Reported measurements

[measured] Al (Fm-3m, polycrystal, fcc, derived from measured elastic moduli): Poisson's ratio = 0.34
[measured] TiC (polycrystal, 298 K): Poisson's ratio = 0.15
[measured] Au (quasi-isotropic, 298 K): Poisson's ratio = 0.43
[measured] Th (along [100]): Poisson's ratio = 0.39
[measured] SrCl2 (Fm-3m, fluorite, Hill average of single-crystal constants, 300 K): Poisson's ratio = 0.31
[measured] Ni (-S12/S11 from single-crystal compliances, along [100]): Poisson's ratio = 0.37
[measured] SiC (ceramic, α (mainly 6H), pressureless sintered with B, residual graphite, density 3.163 g/cm3): Poisson's ratio = 0.16
[measured] CdI2 (P-3m1, CdI2 type, Hill average from single-crystal constants, 298 K): Poisson's ratio = 0.3